Experimental results

## Si (band curvature mass, single valley, longitudinal, 298 K)
Measured results
electron mass: 0.9 m_e

## HgTe (F-43m, zincblende, density-of-states, 300 K)
Measured results
electron mass: 0.03 m_e

## Bi2Te3 (film, single-crystal film, Te_Bi antisites dominant at surface, surface electron-doped by adsorption, along Γ-K)
Measured results
electron mass: 0.63 m_e

## GaAs (F-43m, zincblende, conductivity, 300 K)
Measured results
electron mass: 0.067 m_e